Values from experiment

compound & method & Curie-Weiss temperature [K] \\
\hline
URh2Ge2 (along c) & experiment & -10 \\
MnRh (Pm-3m) & experiment & -260 \\
CePtSi2 (Cmcm, CeNiSi2 type, Curie-Weiss fit above 100 K) & experiment & -17 \\
MgNi0.6Zn1.4 (Fd-3m, MgCu2 type, from interpolated susceptibility data, 81-293 K, no diamagnetic correction) & experiment & -385 \\
V5O9 (metallic phase above 135 K) & experiment & -18 \\
Fe (extrapolated from Fe-V alloys to zero V) & experiment & 1100 \\
RbCrF3 (fitted 60-570 K) & experiment & 0 \\
ZnCoMnO4 (spinel) & experiment & -260 \\
Eu2(SO4)3 (293 to 628 K) & experiment & -100 \\
(V0.5Ru0.5)0.99Fe0.01 (tetragonal, 1% Fe dissolved in the alloy, Curie-Weiss fit after subtracting host susceptibility) & experiment & -2 \\
U3As4 & experiment & 200 \\
LiMnF4 (approximate value, sample not quite pure) & experiment & -10 \\
Fe0.796Al0.204 (Curie-Weiss fit between 1350 and 1500 K) & experiment & 1030 \\
Fe & experiment & 1090 \\
Pd0.951Mn0.049 (polycrystal, fit up to 40 K) & experiment & 3.1 \\
U3Sb4 (I-43d, Th3P4 type) & experiment & 155 \\
MnS (Fm-3m, α) & experiment & -465 \\
ZnMnF6 (R-3, LiSbF6 type) & experiment & 6 \\
UCu5 (F-43m, AuBe5 type, Curie-Weiss fit 100-800 K) & experiment & -260 \\
EuY2S4 (I-43d, Th3P4 type) & experiment & 14 \\
MnSb2O6 (P321, stable trigonal P321, approximate, fit over 200-300 K) & experiment & -20 \\
CoO (MgO type) & experiment & -330 \\
NdB6 & experiment & -42 \\
Pd0.97Gd0.03 & experiment & 2 \\
CrNb4S8 (P63/mmc, fit at high temperatures) & experiment & -243 \\
Pr0.1Y0.9Ni2 (Fd-3m, C15 (MgCu2 type)) & experiment & -12 \\
Ce2Au3Sn6 (Cmcm, polycrystal, La2Zn3Ge6 type, modified Curie-Weiss fit above 100 K) & experiment & -8 \\
Tb5Si2Ge2 (P21/c, polycrystal, monoclinic Gd5Si2Ge2 type) & experiment & 101 \\
CsNiCl3 & experiment & -69 \\
NiTe (90 to 600 K) & experiment & -1100 \\
Zn0.999918Mn0.000082 (polycrystal, 82 ppm Mn, cold-rolled, fit 2.7-50 K) & experiment & -1 \\
Cr2O3 (rhombohedral) & experiment & -485 \\